Experimental results

Ta4.5Si (298 K) by measurement -> formation enthalpy -136 kJ/mol
CuS (covellite, 298.15 K) by measurement -> formation enthalpy -53.1 kJ/mol